composition	elastic constant C44 (lab-measured) [GPa]
NH4Br (cubic, 300 K)	7.22
Nb (Im-3m, bcc)	28
Cu (293 K)	75.4
Al2O3 (sapphire, 298 K)	147.4